Reported measurements

ZnS (Eu2+ to Eu3+ transition, optical ionization energy (includes lattice relaxation, larger than thermal depth), for Eu) | measured | defect level below the conduction band 2.6 eV
Si (acceptor, (0/-), E-centre, for vacancy-phosphorus pair) | measured | defect level below the conduction band 0.44 eV